| formula | density [g/cm³], experimental |
|---|---|
| Hf (commercially pure, 0.2-3% Zr, 298 K) | 13.31 |
| CdIn2S4 | 5 |
| Pb5Sb4S11 (P21/c, boulangerite, calculated from X-ray cell) | 6.21 |
| Ti (hexagonal) | 4.54 |
| As (metallic (trigonal)) | 5.75 |
| Be3Al2Si6O18 (P6/mcc, beryl, natural emerald (Brumado, Brazil), Cr-bearing) | 2.682 |
| Ti2SC (polycrystal, spark plasma sintered) | 4.6 |
| Rb (293 K) | 1.52 |
| Al0.06B3.05Be (P6/mmm) | 2.43 |
| Al0.5Dy3(Si0.50Al0.50)S7 (hexagonal, X-ray density) | 5.232 |
| BeO (ceramic, rough typical value) | 3 |
| Rb2AmF6 (Cmcm) | 5.52 |
| Ca5Si6O17(H2O)5 (P1, clinotobermorite-1A (MDO2), triclinic, C-centred triclinic cell) | 2.611 |
| Mg3B7O13Cl (boracite, specific gravity of mineral) | 2.97 |
| Li2O (given as specific gravity) | 2.012 |
| LaMgAl11O19 (P63/mmc, hexagonal) | 4.18 |
| SrThO3 (perovskite, from unit-cell volume) | 7.068 |
| Ni3S4 (cubic) | 4.7 |
| CeSi2 | 5.31 |
| BaCO3 (293 K) | 4.287 |
| MnSiO3 (triclinic) | 3.71 |
| Nd2(MoO4)3 (tetragonal, 291 K) | 5.14 |
| Pd0.9475Ru0.0525 | 12 |
| Na4Li5(BO3)3 (C2/c, directly measured density) | 2.37 |
| AgCl0.195Br0.805 | 6.309 |
| Mg2SiO4 (Fd-3m, spinel, from X-ray cell) | 3.563 |
| Al2SiO5 (sillimanite, theoretical density) | 3.247 |
| AgBr (bromyrite, given as specific gravity) | 6.473 |
| (NH4)2MoO4 (monoclinic) | 2.27 |
| As2Se3 (amorphous, 298 K) | 4.61 |
| (NH4)3SbS4 (I-43m, directly measured, not X-ray density) | 2.05 |
| CaCO3 (vaterite) | 2.65 |